Measured properties

Experiments find that Na3AlF6 (cubic, high-temperature cubic form) has a density of 2.77 g/cm³. Experiments find that CuFe2O4 (powder, tetragonal spinel, 298 K) has a density of 5.389 g/cm³. Experiment gives Ca2FeAlO5 (brownmillerite) a density of 3.76 g/cm³. Experiments find that Rb3BAs2 (monoclinic) has a density of 3.334 g/cm³. Experiments find that NbAl3 has a density of 4.57 g/cm³. Experiments find that Ca (specific gravity 60/60 F, 289 K) has a density of 1.55 g/cm³. Experiments find that GaSb (cubic, 298 K) has a density of 5.613 g/cm³. Experiments find that Mg3Al2N4 (hexagonal) has a density of 3.05 g/cm³.